Reported measurements

formula	density (experimental) [g/cm³]
Ca3Cr2Si3O12 (uvarovite, 299 K)	3.851
NH4Al(SeO4)2(H2O)12	1.888
(NH3OH)N5 (solid, 153 K)	1.636
W (metal fibre)	19.4
Mg6H4(BO3)4(SO4)2(H2O)7 (sulfoborite)	2.44
MgO (theoretical full density)	3.58
Cu2Al2(AsO4)2(OH)4(H2O) (luetheite, monoclinic)	4.28
Ce (fcc)	6.773